## Ba2FeReO6 (perovskite)
Measured results
magnetic order: ferrimagnetic

## NiO (rocksalt, spins ferromagnetic in (111) planes, adjacent planes antiparallel)
Measured results
magnetic order: antiferromagnetic

## UPd2Al3 (hP6, coexists with superconductivity)
Measured results
magnetic order: antiferromagnetic

## K2IrCl6
Measured results
magnetic order: antiferromagnetic